K2TaF7 by measurement -> melting point 740 °C
Li2Th4(MoO4)9 (incongruent) by measurement -> melting point 1010 °C